Laboratory data

## Si3N4 (ceramic, gas pressure sintered with alumina and yttria additions, glassy grain boundary phase, 298 K)
Measured results
Vickers hardness: 14.3 GPa

## Nb2AlC (polycrystal, 211 MAX phase, load 300 N, grain size 17 um)
Measured results
Vickers hardness: 4.5 GPa